Laboratory data

- Cu (293 K): thermal conductivity (experimental) 391 W/(m K)
- Pt0.899Ir0.101 (composition read as wt%, 293 K): thermal conductivity (experimental) 31 W/(m K)
- Re (smoothed fit to data, 2000 K): thermal conductivity (experimental) 53 W/(m K)
- KCr(SO4)2(H2O)12 (83 K): thermal conductivity (experimental) 1.3 W/(m K)
- Th (673 K): thermal conductivity (experimental) 56 W/(m K)
- Pr2Zr2O7: thermal conductivity (experimental) 1.5 W/(m K)
- CoSbS (polycrystal, total, nanostructured, 873 K): thermal conductivity (experimental) 3.9 W/(m K)
- TiC0.95 (295 K): thermal conductivity (experimental) 24 W/(m K)
- Ag (77 K): thermal conductivity (experimental) 481 W/(m K)
- Be (hexagonal close-packed, 1073 K): thermal conductivity (experimental) 80 W/(m K)
- Be (1000 K): thermal conductivity (experimental) 89 W/(m K)
- C (amorphous, 1000 K): thermal conductivity (experimental) 2.5 W/(m K)